{"formula": "TiO2 (adiabatic)", "source": "lab-measured", "bulk modulus [GPa]": 214}
{"formula": "NaH (Fm-3m, NaCl)", "source": "lab-measured", "bulk modulus [GPa]": 19}
{"formula": "Rh (Fm-3m, fcc, annealed, 298 K)", "source": "lab-measured", "bulk modulus [GPa]": 276}
{"formula": "TiC (298 K)", "source": "lab-measured", "bulk modulus [GPa]": 227}
{"formula": "Er (P63/mmc, hcp)", "source": "lab-measured", "bulk modulus [GPa]": 44}
{"formula": "Sb (trigonal)", "source": "lab-measured", "bulk modulus [GPa]": 42}
{"formula": "Mg (polycrystal, 293 K)", "source": "lab-measured", "bulk modulus [GPa]": 35.59}
{"formula": "Mg (from single-crystal elastic constants)", "source": "lab-measured", "bulk modulus [GPa]": 34.6}
{"formula": "Sb (trigonal, Reuss value from single-crystal elastic constants, 298 K)", "source": "lab-measured", "bulk modulus [GPa]": 36.2}
{"formula": "ReO3 (isothermal, linear PV fit)", "source": "lab-measured", "bulk modulus [GPa]": 200}
{"formula": "BaSnO3 (ceramic, cubic, about 95% dense, derived from measured E and G, 298 K)", "source": "lab-measured", "bulk modulus [GPa]": 145.87}
{"formula": "CsI (from single-crystal elastic constants, 295 K)", "source": "lab-measured", "bulk modulus [GPa]": 12.4}
{"formula": "SrF2 (Fm-3m, fluorite)", "source": "lab-measured", "bulk modulus [GPa]": 70}
{"formula": "Si (Fd-3m, polycrystal, Si136 clathrate, third-order Birch-Murnaghan fit, 298 K)", "source": "lab-measured", "bulk modulus [GPa]": 90}
{"formula": "Fe3O4 (Fd-3m, magnetite, inverse spinel, adiabatic)", "source": "lab-measured", "bulk modulus [GPa]": 185.7}
{"formula": "PrRu4P12 (Im-3, filled skutterudite)", "source": "lab-measured", "bulk modulus [GPa]": 207}
{"formula": "RbF (Fm-3m, NaCl structure)", "source": "lab-measured", "bulk modulus [GPa]": 26.68}
{"formula": "MgO (Fm-3m, periclase, isothermal, 298 K)", "source": "lab-measured", "bulk modulus [GPa]": 159.9}
{"formula": "Bi (trigonal, Reuss value from single-crystal elastic constants, 295 K)", "source": "lab-measured", "bulk modulus [GPa]": 32.7}
{"formula": "Ni (cubic, derived from single-crystal elastic constants, 80 K)", "source": "lab-measured", "bulk modulus [GPa]": 187.2}
{"formula": "Hg (solid, isothermal, 1 K)", "source": "lab-measured", "bulk modulus [GPa]": 38.2}
{"formula": "Th (isothermal, 400 K)", "source": "lab-measured", "bulk modulus [GPa]": 56.6}
{"formula": "Fe2O3 (R-3c, corundum type, K' fixed at 4, 300 K)", "source": "lab-measured", "bulk modulus [GPa]": 225}
{"formula": "NaCl (Fm-3m, rocksalt, isothermal, from compiled compressibilities, 298 K)", "source": "lab-measured", "bulk modulus [GPa]": 24}